formula	density (measured) [g/cm³]
Zr (compact ductile metal)	6.52
SrCl2 (specific gravity)	3.054
CsReO4 (Pnma, orthorhombic H0_4)	4.99
Ni3Pb2S2 (β, shandite)	8.867
AgGaGeS4 (orthorhombic)	3.9726
CuSO4(H2O)5 (P-1, chalcanthite, X-ray density)	2.282
CaFeSi2O6 (C2/c, hedenbergite)	3.47
CuBr2	4.8
Fe0.942Si0.058 (3Si-Fe wt%)	7.65
Cu2O (cuprite, from specific gravity)	6.15
Mg3B7O13Cl (boracite, orthorhombic)	2.9
SnI4(S8)2 (orthorhombic, X-ray density)	2.916